Measured properties

- Al (for Ge, 674 to 926 K): activation energy of diffusion (lab-measured) 121 kJ/mol
- Au (polycrystal, for Ni, 1153 to 1210 K): activation energy of diffusion (lab-measured) 192.6 kJ/mol
- Fe (Im-3m, α (bcc), for Fe): activation energy of diffusion (lab-measured) 239.7 kJ/mol
- Na (second of two exponential terms, for Na, 195 to 371 K): activation energy of diffusion (lab-measured) 48.1 kJ/mol
- U (γ, for Co, 1050 to 1350 K): activation energy of diffusion (lab-measured) 52.8 kJ/mol
- U (polycrystal, γ, for Cu, 1059 to 1312 K): activation energy of diffusion (lab-measured) 100.7 kJ/mol
- W (for Nb, 1578 to 2640 K): activation energy of diffusion (lab-measured) 577 kJ/mol
- Y2O3 (C-type, undoped, oxygen pressure 150 Torr, for O, 1373 to 1773 K): activation energy of diffusion (lab-measured) 191 kJ/mol
- Zr (protium, absence of trapping, for H): activation energy of diffusion (lab-measured) 45.3 kJ/mol
- Al (for Ag, 644 to 928 K): activation energy of diffusion (lab-measured) 117 kJ/mol
- Ge (interstitial, for Li): activation energy of diffusion (lab-measured) 44.3 kJ/mol
- Cu0.37Zn0.63 (γ, chemical interdiffusion coefficient, for Zn, 648 to 923 K): activation energy of diffusion (lab-measured) 84.2 kJ/mol
- U0.995Nb0.005 (chemical interdiffusion, for Nb, 1073 to 1269 K): activation energy of diffusion (lab-measured) 108 kJ/mol
- Ni49.5Al50.5 (Pm-3m, B2, for In): activation energy of diffusion (lab-measured) 311 kJ/mol
- Nb (above 273 K, H/Nb = 0.07, for H): activation energy of diffusion (lab-measured) 10.23 kJ/mol
- Hf (P63/mmc, α, hcp, for Hf, in the basal plane): activation energy of diffusion (lab-measured) 349 kJ/mol
- Al2O3 (for Al): activation energy of diffusion (lab-measured) 476.7 kJ/mol
- GdO1.485 (for O, 1023 to 1323 K): activation energy of diffusion (lab-measured) 120.5 kJ/mol
- V3Ga (polycrystal, for V, 1298 to 1449 K): activation energy of diffusion (lab-measured) 414.8 kJ/mol
- Fe (γ, for As, 1323 to 1573 K): activation energy of diffusion (lab-measured) 246 kJ/mol
- Fe0.904Ni0.096 (for Ni, 1173 to 1473 K): activation energy of diffusion (lab-measured) 301.4 kJ/mol
- SiO2 (quartz, for Li, along c): activation energy of diffusion (lab-measured) 75 kJ/mol
- SiO2 (amorphous, fused silica, diffusion of water, for H2O): activation energy of diffusion (lab-measured) 70 kJ/mol
- Pb (chemical diffusion, 0-0.12 at.% Ag, for Ag, 493 to 558 K): activation energy of diffusion (lab-measured) 63.6 kJ/mol